Experimental results

In the laboratory, Th (Fm-3m, α, fcc, for C, 1273 to 1473 K) shows a diffusion prefactor D0 of 0.027 cm²/s. According to lab measurements, Tl (polycrystal, β, for Ag, 503 to 583 K) has a diffusion prefactor D0 of 0.042 cm²/s. In the laboratory, CdTe (saturated Cd pressure, for In, 773 to 1123 K) shows a diffusion prefactor D0 of 117 cm²/s. According to lab measurements, Al0.999Mg0.001 (interdiffusion, for Mg, 668 to 808 K) has a diffusion prefactor D0 of 0.083 cm²/s. According to lab measurements, Au (initial alloy 9 at% Ag, for Ag, 1123 to 1273 K) has a diffusion prefactor D0 of 0.029 cm²/s. In the laboratory, Ni (0.17-1.2 at% C, for C) shows a diffusion prefactor D0 of 2.48 cm²/s. According to lab measurements, Li (Im-3m, bcc, for Li, 273 to 359 K) has a diffusion prefactor D0 of 0.23 cm²/s. According to lab measurements, CdTe (effective, at maximum Cd pressure, for Sn, 1020 to 1190 K) has a diffusion prefactor D0 of 6.9e-11 cm²/s. According to lab measurements, AuCu3 (polycrystal, disordered, for Au, 823 to 1173 K) has a diffusion prefactor D0 of 0.0065 cm²/s. In the laboratory, U0.11Zr0.89 (polycrystal, for Zr, 1173 to 1338 K) shows a diffusion prefactor D0 of 0.12 cm²/s. In the laboratory, Hf (α (hcp), self-diffusion, second of two listed values, pairs with 3.62 eV, for Hf) shows a diffusion prefactor D0 of 0.28 cm²/s. In the laboratory, Fe0.2471Ni0.7529 (polycrystal, for Fe, 1298 to 1548 K) shows a diffusion prefactor D0 of 8.61 cm²/s.